Band gap
- Na0.5Bi2.5Nb2O9: 3.46 eV
- Nb0.6Ir0.4: 0 eV
- Nb: 0 eV
- NiNb2O6: 2.2 eV